Measured properties

| compound | monoclinic angle β [°], experimental |
|---|---|
| ICl | 117.43 |
| Cs6Ga2P4 | 99.64 |
| Gd12I17C6 | 90.37 |
| NaInSi2O6 (clinopyroxene) | 107.23 |
| Ba6Er2Al4O15 (monoclinic) | 91.3 |
| RbCrP2O7 (NaFeP2O7 (I) type) | 105.98 |
| Cu3(CO3)2(OH)2 (azurite) | 92.5 |
| Li2VPO4F (monoclinic) | 116.77 |